Measured properties

formula	refractive index (measured)
(NH4)2B10O16(H2O)5 (at 589 nm, larderellite, middle principal value)	1.52
SiO2 (amorphous, film, deposited from Si(OC2H5)4 at 700 C)	1.46
Ag (film, at 600 nm, thick annealed film)	0.06
Mn2(OH)(AsO4) (Pnnm, at 589 nm, eveite, middle principal value)	1.715
CaWO4 (I41/a, at 589 nm, scheelite, least principal value)	1.918
CaF2 (Fm-3m, at 589 nm, fluorite, natural gem)	1.43
KGaGe3O8 (at 589 nm, least principal value)	1.615
Ca4Pb6Cl2Si6O21 (at 589 nm, nasonite)	1.9453
NaCl (at 530 nm, wavelength approximate, 298 K)	1.544
NaBe4SbO7 (at 589 nm, swedenborgite, in the basal plane)	1.772
K6Ce4(SO4)9(H2O)8 (at 589 nm, least principal value)	1.534
Mg3Ce2(NO3)12(H2O)24 (at 486.1 nm, hexagonal, in the basal plane)	1.5346
CeBr3 (at 371 nm)	1.9
Al2O3 (R-3c, at 589.3 nm, sapphire, in the basal plane, 293 K)	1.7686
BaCe(CO3)2F (at 589 nm, huanghoite, natural mineral, mixed rare earths, in the basal plane)	1.76
BaAl2Si2O8 (at 589 nm, celsian, natural mineral, 94 mol% celsian, 2.2 wt% Fe2O3, middle principal value)	1.599
KAlSi2O6 (at 589 nm, leucite, tetragonal, mean of ordinary and extraordinary)	1.51
CaMn2(BeSiO4)3 (P21/c, at 589 nm, trimerite, greatest principal value)	1.725
KNbO3 (at 1064.2 nm, orthorhombic, along b, 298 K)	2.2574
(NH4)2SiF6 (at 486.1 nm, cryptohalite, cubic)	1.3723
U2(UO2)4O6(OH)4(H2O)9 (at 589 nm, ianthinite, greatest principal value)	1.91
CaLa2(SiO4)2 (at 589 nm, least principal value)	1.874
SiO2 (quartz, typical value, in the basal plane)	1.54
GaN (at 500 nm, hexagonal, in the basal plane, 298 K)	2.44